Measured properties

In the laboratory, PbTm3Nb6Cl15O6 (powder, cubic) shows a unit cell of a = 13.861 Å. According to lab measurements, Ca6Y4Si2P4O26 (P63/m, apatite) has a unit cell of a = 9.36 Å, c = 6.84 Å. According to lab measurements, Ni(NH3)6(BF4)2 (Fm-3m, K2PtCl6 type) has a unit cell of a = 11.27 Å. According to lab measurements, YBa2Cu4O8 (124) has a unit cell of a = 3.84 Å, b = 3.87 Å, c = 27.231 Å.